What is the energy gap of ThIr? It has none, as it is a metal. Co3Th7 is a metallic conductor, and has no energy gap.